Pd5P2 has a band gap of 0 eV. It is a metal. PdSbTe is a metal (E_g = 0 eV). Pd0.5Co0.5 is metallic, so its band gap is 0 eV. BiPd2 is a metal (E_g = 0 eV).